Values from experiment

[measured] Hg2I2 (stable yellow form): formation enthalpy = -120.7 kJ/mol
[measured] CuO: formation enthalpy = -160 kJ/mol
[measured] K2TiSi3O9 (wadeite, 298 K): formation enthalpy = -4395.1 kJ/mol
[measured] CuBr (α, 298.15 K): formation enthalpy = -105.6 kJ/mol
[measured] NbN (298 K): formation enthalpy = -235.9 kJ/mol
[measured] NaNO3 (298 K): formation enthalpy = -466.68 kJ/mol
[measured] WSi2 (I4/mmm, MoSi2-type, C11b, 298 K): formation enthalpy = -92 kJ/mol
[measured] CaC2 (298 K): formation enthalpy = -59.1 kJ/mol
[measured] MgH2: formation enthalpy = -75.31 kJ/mol
[measured] Ag2PtCl6 (298 K): formation enthalpy = -528 kJ/mol
[measured] HgS (metacinnabar): formation enthalpy = -49.37 kJ/mol
[measured] Ag8GeS6 (298 K): formation enthalpy = -310 kJ/mol
[measured] Mg9Si4O16(OH)2 (clinohumite, 298 K): formation enthalpy = -9638 kJ/mol
[measured] TaC0.988 (298 K): formation enthalpy = -145 kJ/mol
[measured] K2SeO4 (derived from Gibbs energy and entropy, 298.15 K): formation enthalpy = -1112.5 kJ/mol
[measured] VO (Fm-3m, NaCl type, 298.15 K): formation enthalpy = -431.79 kJ/mol
[measured] HfO0.255 (298 K): formation enthalpy = -153.24 kJ/mol
[measured] TiAl (P4/mmm, L10 (γ), 298 K): formation enthalpy = -75.3 kJ/mol
[measured] Ag2MoO4 (298.15 K): formation enthalpy = -840.6 kJ/mol
[measured] MnSn2 (tetragonal, 298 K): formation enthalpy = -27.4 kJ/mol
[measured] AgP3 (298 K): formation enthalpy = -65.6 kJ/mol
[measured] MnBr2: formation enthalpy = -385.8 kJ/mol
[measured] Ca3Si2O7 (298 K): formation enthalpy = -3940.1 kJ/mol
[measured] ZnBr2 (ZnCl2 type): formation enthalpy = -329 kJ/mol